Mo3Os is metallic, so its gap is 0 eV. Another example is osmium tetraphosphide, with a gap of approximately 0.4 eV.